Values from experiment

Experiments find that GaN (hexagonal) has an elastic constant C12 of 145 GPa.
Experiments find that Ag (adiabatic, 293 K) has an elastic constant C12 of 93.67 GPa.
Experiments find that Ge (cubic) has an elastic constant C12 of 48.2 GPa.
Experiments find that FeGe2 (tetragonal, 293 K) has an elastic constant C12 of 67 GPa.